Reported measurements

- H6K3Al5(PO4)8(H2O)18 (taranakite): unit cell (experimental) a = 8.71 Å